formula, source, magnetic order
"LaFe11.4Si1.6 (Fm-3c, NaZn13 type)", lab-measured, ferromagnetic
MnTe (hexagonal layered lattice of magnetic ions), lab-measured, antiferromagnetic